Experimental results

Q: What zone-centre LO phonon has been measured for CdTe0.94Se0.06 (local mode of Se, not main mode, 80 K)?
A: 177 cm⁻¹.

Q: What zone-centre LO phonon has been measured for GaN (P63mc, film, wurtzite, A1, 300 K)?
A: 735.8 cm⁻¹.

Task: give the experimental result for GaP (300 K).
Answer: zone-centre LO phonon 402.5 cm⁻¹

Q: What zone-centre LO phonon has been measured for MgO?
A: 728 cm⁻¹.

Q: What zone-centre LO phonon has been measured for AlSb (300 K)?
A: 340 cm⁻¹.

Q: What zone-centre LO phonon has been measured for GaN (wurtzite, E1)?
A: 745 cm⁻¹.

Q: What zone-centre LO phonon has been measured for CdSe0.5Te0.5 (P63mc, wurtzite, CdTe-like mode, average of A1 and E1, 300 K)?
A: 157 cm⁻¹.

Task: give the experimental result for GaN (film, wurtzite, E1).
Answer: zone-centre LO phonon 741 cm⁻¹

Q: What zone-centre LO phonon has been measured for PbS (300 K)?
A: 204.8 cm⁻¹.

Task: give the experimental result for Cd0.95Zn0.05Te (main mode of mixed crystal, 293 K).
Answer: zone-centre LO phonon 168.5 cm⁻¹

Task: give the experimental result for CdO (Fm-3m, cubic).
Answer: zone-centre LO phonon 527 cm⁻¹

Task: give the experimental result for SrSe.
Answer: zone-centre LO phonon 201 cm⁻¹